| composition | density [g/cm³], experimental |
|---|---|
| Cd(IO3)2 (298 K) | 6.43 |
| Cu9Al4 (γ) | 6.85 |
| Ni (polycrystal, 99.9% Ni, annealed) | 8.91 |
| UO4(H2O)4 (studtite) | 3.58 |
| CuSiO3(H2O) (dioptase) | 3.3 |
| Mg0.85Fe0.15SiO3 (pyroxene, natural crystal, En85) | 3.34 |
| Ni (whisker) | 8.98 |
| Cu3As (hexagonal) | 7.85 |
| PbSiO3 (298 K) | 6.49 |
| Al2O3 (corundum, ruby) | 4 |
| Zr2PbC (211 MAX phase, theoretical density from lattice parameters) | 9.2 |
| Na2GeS2(OH)2(H2O)5 (orthorhombic) | 1.943 |